Reported measurements

- Cu2MnSb: magnetic order (lab-measured) antiferromagnetic
- Eu6C60 (polycrystal, bcc): magnetic order (lab-measured) ferromagnetic
- EuO (Eu-rich, oxygen vacancies): magnetic order (lab-measured) ferromagnetic
- Pr0.5Sr0.5MnO3 (perovskite, charge-ordered insulator below 140 K): magnetic order (lab-measured) antiferromagnetic
- Rb2Cr8O16: magnetic order (lab-measured) ferromagnetic
- HoMo6S8 (polycrystal, below reentrant transition at 0.65 K): magnetic order (lab-measured) ferromagnetic
- PrMnO3 (perovskite, canted): magnetic order (lab-measured) antiferromagnetic
- YbAl0.94Fe0.06B4 (β): magnetic order (lab-measured) antiferromagnetic
- Gd3Sc0.2Fe4.8O12 (Ia-3d, garnet): magnetic order (lab-measured) ferrimagnetic
- Pr3Ni: magnetic order (lab-measured) antiferromagnetic
- TbPd2Ge2: magnetic order (lab-measured) antiferromagnetic
- (Fe0.75Mn0.25)75P16B6Al3 (amorphous): magnetic order (lab-measured) ferromagnetic
- HoCu4Al (P6/mmm, CaCu5 type): magnetic order (lab-measured) antiferromagnetic
- HgCr2S4 (Fd-3m): magnetic order (lab-measured) antiferromagnetic
- Fe0.8Cu0.2 (polycrystal, bcc, nanocrystalline, mechanically alloyed metastable solid solution): magnetic order (lab-measured) ferromagnetic
- MnCO3 (rhombohedral, with weak ferromagnetism from canting): magnetic order (lab-measured) antiferromagnetic
- Mn1.5CrTi0.5O4 (Fd-3m, spinel): magnetic order (lab-measured) ferrimagnetic
- NaVO2: magnetic order (lab-measured) antiferromagnetic
- CrSBr (layered A-type order): magnetic order (lab-measured) antiferromagnetic
- Ag5MnAl: magnetic order (lab-measured) ferromagnetic
- SrRu0.5Ti0.5O3 (polycrystal): magnetic order (lab-measured) ferromagnetic
- La2CuO4 (Cmce, orthorhombic): magnetic order (lab-measured) antiferromagnetic
- Fe0.65Ni0.35 (fcc): magnetic order (lab-measured) ferromagnetic
- Cr2WO6 (P42/mnm): magnetic order (lab-measured) antiferromagnetic
- Cu2OSeO3 (P213): magnetic order (lab-measured) ferrimagnetic
- Pr2Fe14B (P42/mnm, R and Fe magnetisations parallel): magnetic order (lab-measured) ferromagnetic
- CoS2 (cattierite): magnetic order (lab-measured) ferromagnetic
- URhGe (Pnma, powder, TiNiSi type, non-collinear, moments in ac-plane): magnetic order (lab-measured) ferromagnetic
- Zn0.971Fe0.029O (P63mc, film, wurtzite, observed at room temperature, sputtered on Al2O3 (0001), 298 K): magnetic order (lab-measured) ferromagnetic
- CdCr2Se4 (film, spinel, n-type epilayer on GaAs or GaP): magnetic order (lab-measured) ferromagnetic
- La2NiMnO6: magnetic order (lab-measured) ferromagnetic
- Fe2SiO4 (Pnma, fayalite, olivine, noncollinear, M1 moments canted): magnetic order (lab-measured) antiferromagnetic